composition, source, ferroelectric Curie temperature [°C]
"Pb0.5Ba0.5Nb2O6 (tungsten bronze, near this composition)", experimental, 250